Reported measurements

composition, source, unit cell
KCa5(Si2O7)(Si6O15)(OH)F (miserite), measured, "a = 10.1 Å, b = 16.014 Å, c = 7.377 Å"
"RhPSe (pyrite type, ordered, 298 K)", measured, a = 5.795 Å